[measured] Au (Fm-3m, fcc): bulk modulus = 180 GPa